Values from experiment

In the laboratory, Rh (Fm-3m, fcc, 300 K) shows an elastic constant C44 of 184 GPa.
According to lab measurements, SrTiO3 (cubic) has an elastic constant C44 of 123 GPa.
In the laboratory, SiC (α) shows an elastic constant C44 of 170 GPa.
In the laboratory, NaF (Fm-3m, rocksalt) shows an elastic constant C44 of 28.1 GPa.
According to lab measurements, Sr(NO3)2 (293 K) has an elastic constant C44 of 14.6 GPa.
According to lab measurements, PbF2 has an elastic constant C44 of 24.52 GPa.
According to lab measurements, ZnO (hexagonal) has an elastic constant C44 of 44 GPa.
According to lab measurements, CoO (425 K) has an elastic constant C44 of 91 GPa.